Laboratory data

By experiment, one obtains for As0.4P0.6 (black phosphorus structure (orthorhombic), approximate value, infrared absorption spectroscopy) an optical gap of 0.17 eV.